Laboratory data

composition, source, unit cell
"NiOOH (P-3m1, trigonal)", experimental, "a = 2.81 Å, c = 4.84 Å"
"La0.8Sr0.2Ga0.8Mg0.1Fe0.1O3 (Pm-3m, powder, cubic perovskite, oxygen-deficient (O3-delta), nominal composition, sintered at 1450 C, impurity phases present)", experimental, a = 3.913 Å
AuGeAs (NiP2 type), experimental, "a = 7.1 Å, b = 6.3 Å, c = 6.8 Å"
Cd2UO5, experimental, "a = 8.074 Å, b = 5.312 Å, c = 11.52 Å"
"LiIn (Fd-3m, powder, NaTl type, 300 K)", experimental, a = 6.797 Å
"Fe2TiO4 (Fd-3m, ulvaspinel)", experimental, a = 8.529 Å
"Pb28As15S50Cl (tsugaruite, orthorhombic, setting with a < b < c)", experimental, "a = 8.077 Å, b = 15.177 Å, c = 38.129 Å"
SrSi (orthorhombic), experimental, "a = 12.98 Å, b = 4.89 Å"